Measurements on Cr0.1169Ni0.8831 (polycrystal, for Cr, 1223 to 1523 K) yield an activation energy of diffusion of 229 kJ/mol.
Measurements on Ce (polycrystal, δ, for Gd, 1003 to 1048 K) yield an activation energy of diffusion of 100.5 kJ/mol.
By experiment, one obtains for Pb (for Sn, 468 to 595 K) an activation energy of diffusion of 99.4 kJ/mol.
Measurements on Nb0.054Ti0.946 (polycrystal, for Ti, 1223 to 1784 K) yield an activation energy of diffusion of 149.1 kJ/mol.
Measurements on Fe (γ, for O, 1223 to 1373 K) yield an activation energy of diffusion of 166 kJ/mol.
Measurements on Al0.999Mg0.001 (chemical interdiffusion, for Mg, 668 to 808 K) yield an activation energy of diffusion of 111 kJ/mol.
By experiment, one obtains for Er (for Er, in the basal plane, 1479 to 1684 K) an activation energy of diffusion of 302.58 kJ/mol.
By experiment, one obtains for Ti (dilute, for Fe) an activation energy of diffusion of 112 kJ/mol.